Experimental results

As measured, CsCl (Pm-3m, CsCl type, 298 K) is found to have a formation enthalpy of -106.8 kcal/mol.